Q: What thermal conductivity has been measured for LiYb0.05Y0.95F4 (along a, 150 K)?
A: 7.6 W/(m K).